Values from experiment

[lab-measured] Am: heat of fusion = 14 kJ/mol
[lab-measured] PbI2: heat of fusion = 25 kJ/mol
[lab-measured] ZrCl4: heat of fusion = 50 kJ/mol
[lab-measured] HF (solid): heat of fusion = 3.9 kJ/mol
[lab-measured] Ti: heat of fusion = 15 kJ/mol
[lab-measured] In (recommended value): heat of fusion = 3.3 kJ/mol
[lab-measured] Dy: heat of fusion = 11 kJ/mol
[lab-measured] Ta: heat of fusion = 34 kJ/mol